As measured, ThCl4 (298 K) is found to have a formation enthalpy of -300 kcal/mol. As measured, PbS3O6 (298 K) is found to have a formation enthalpy of -283 kcal/mol. As measured, K2S is found to have a formation enthalpy of -92 kcal/mol. As measured, NaH2PO4(H2O) (298 K) is found to have a formation enthalpy of -438.1 kcal/mol. As measured, NH4NO3 (solid) is found to have a formation enthalpy of -88.6 kcal/mol. Al2O3 (alpha, 298 K) was studied experimentally, and its formation enthalpy equals -400 kcal/mol. FeSiO3 (orthoferrosilite) was studied experimentally, and its formation enthalpy equals -285 kcal/mol. CsF (298 K) was studied experimentally, and its formation enthalpy equals -133 kcal/mol. Ni3C (approximate, 298 K) was studied experimentally, and its formation enthalpy equals 9 kcal/mol. As measured, KO2 (298 K) is found to have a formation enthalpy of -68 kcal/mol. Ag0.5Au0.5 (solid solution) was studied experimentally, and its formation enthalpy equals -0.95 kcal/mol. PbO2 (298 K) was studied experimentally, and its formation enthalpy equals -66.1 kcal/mol.